[experimental] TmNi2B2C (calorimetric, 1.5 to 400 K): Debye temperature = 320 K
[experimental] Pt (measured at about half the Debye temperature): Debye temperature = 240 K
[experimental] C (Fd-3m, diamond, fit to specific heat near half the Debye temperature, calorimetric): Debye temperature = 1840 K
[experimental] C (Fd-3m, diamond, average over temperature range of specific-heat data, calorimetric): Debye temperature = 1860 K
[experimental] Bi2Se3 (R-3m, trigonal): Debye temperature = 180 K
[experimental] AlN (adamantine): Debye temperature = 950 K
[experimental] Ag (from Debye-Waller factor, anharmonic terms fitted separately, diffraction): Debye temperature = 214 K
[experimental] Ca (moderate-temperature value): Debye temperature = 230 K
[experimental] PdH0.70 (approximate, virtually equal to pure Pd, calorimetric, 1.2 to 4.2 K): Debye temperature = 275 K
[experimental] Ca (from measurements near half the Debye temperature): Debye temperature = 230 K
[experimental] Dy (P63/mmc, hcp, calorimetric): Debye temperature = 158 K
[experimental] NaBr (Fm-3m, rock salt, Hill average of room-temperature elastic constants, elastic, 300 K): Debye temperature = 212 K
[experimental] Cu (Fm-3m, fcc): Debye temperature = 307 K
[experimental] TiO2 (limit as T approaches 0 K): Debye temperature = 760 K
[experimental] U (Debye fit near T/theta = 0.3, calorimetric): Debye temperature = 207 K
[experimental] Te (low-temperature value): Debye temperature = 153 K